Al2O3 (ceramic, 99.9% alumina, transparent grade, 298 to 1473 K) by measurement -> linear thermal expansion coefficient 8.3 10⁻⁶/K
TaC (ceramic, mean up to this temperature) by measurement -> linear thermal expansion coefficient 6.3 10⁻⁶/K
CdS (hexagonal, along a) by measurement -> linear thermal expansion coefficient 4.6 10⁻⁶/K
Cs0.7V0.1Al0.8Si2.1O6 (pollucite, 303 to 423 K) by measurement -> linear thermal expansion coefficient -0.9 10⁻⁶/K
TiB2 (ceramic, 298 to 373 K) by measurement -> linear thermal expansion coefficient 5.7 10⁻⁶/K
SiO2 (quartz, along a) by measurement -> linear thermal expansion coefficient 13.3 10⁻⁶/K
SiO2 (amorphous, fibres) by measurement -> linear thermal expansion coefficient 0.55 10⁻⁶/K
Al2O3 (R-3c, ceramic, corundum, 99.9% purity, 313 to 673 K) by measurement -> linear thermal expansion coefficient 7.2 10⁻⁶/K
C (graphite, along c, 293 K) by measurement -> linear thermal expansion coefficient 25.9 10⁻⁶/K
Ti (873 to 1073 K) by measurement -> linear thermal expansion coefficient 10.6 10⁻⁶/K
Al (overhead line conductor wire) by measurement -> linear thermal expansion coefficient 23 10⁻⁶/K
Sr2TiO4 (I4/mmm, powder, K2NiF4 type, along a, 298 to 1273 K) by measurement -> linear thermal expansion coefficient 12.25 10⁻⁶/K
Lu2(WO4)3 (orthorhombic, along a, 293 to 1073 K) by measurement -> linear thermal expansion coefficient -9.9 10⁻⁶/K
Mo (70 K) by measurement -> linear thermal expansion coefficient 1.65 10⁻⁶/K
KBr (680 K) by measurement -> linear thermal expansion coefficient 52 10⁻⁶/K
Zr (mean value, 298 to 1143 K) by measurement -> linear thermal expansion coefficient 7.2 10⁻⁶/K
Ni (commercially pure Nickel 200, 298 to 373 K) by measurement -> linear thermal expansion coefficient 13.2 10⁻⁶/K
Re (298 K) by measurement -> linear thermal expansion coefficient 7 10⁻⁶/K
LiH (298 K) by measurement -> linear thermal expansion coefficient 35.22 10⁻⁶/K
Ni (99.5% pure, 273 to 373 K) by measurement -> linear thermal expansion coefficient 13 10⁻⁶/K
MgO (polycrystal, Irtran 5, 298 to 573 K) by measurement -> linear thermal expansion coefficient 12 10⁻⁶/K
MgAl2O4 (Fd-3m, ceramic, spinel, not stated whether mean up to T, 1273 K) by measurement -> linear thermal expansion coefficient 8.2 10⁻⁶/K
Al2SiO5 (andalusite, along c, 298 to 1073 K) by measurement -> linear thermal expansion coefficient 2.3 10⁻⁶/K
Ce (300 K) by measurement -> linear thermal expansion coefficient 5.3 10⁻⁶/K
WC (293 to 673 K) by measurement -> linear thermal expansion coefficient 5.6 10⁻⁶/K
Al2O3 (ceramic, mean) by measurement -> linear thermal expansion coefficient 7.7 10⁻⁶/K
La0.75Sr0.2MnO3 (ceramic, in air, mean over linear region between room temperature and 900 C, oxygen content nominal) by measurement -> linear thermal expansion coefficient 10.7 10⁻⁶/K
MgF2 (P42/mnm, average over directions, 300 K) by measurement -> linear thermal expansion coefficient 10.7 10⁻⁶/K
Al2O3 (ceramic, 293 to 373 K) by measurement -> linear thermal expansion coefficient 4.6 10⁻⁶/K
MgO (periclase, 313 K) by measurement -> linear thermal expansion coefficient 10.43 10⁻⁶/K
ZnO (approximate value, along a, 673 to 1473 K) by measurement -> linear thermal expansion coefficient 9 10⁻⁶/K
SiO2 (amorphous, film, sputtered) by measurement -> linear thermal expansion coefficient 0.5 10⁻⁶/K